Experimental results

Measurements on Nb2N (β, hexagonal, N-rich boundary) yield a unit cell of a = 3.056 Å, c = 4.996 Å.
Measurements on B (tetragonal-I (α-tetragonal)) yield a unit cell of a = 8.75 Å, c = 5.06 Å.
Measurements on SmVO3 yield a unit cell of a = 5.371 Å, b = 5.625 Å, c = 7.693 Å.
Measurements on TiN yield a unit cell of a = 4.244 Å.
Measurements on Re0.5W0.5 (P42/mnm, D8b) yield a unit cell of a = 9.63 Å, c = 5.01 Å.
By experiment, one obtains for BaPb0.75Bi0.25O3 (I4/mcm, tetragonal perovskite, 300 K) a unit cell of a = 6.062 Å, c = 8.609 Å.
By experiment, one obtains for Ag1.2Hg0.8 (paraschachnerite) a unit cell of a = 2.96 Å, b = 5.13 Å, c = 4.83 Å.
Measurements on KB3O3(OH)4(H2O) yield a unit cell of a = 15.54 Å, b = 6.821 Å, c = 14.273 Å.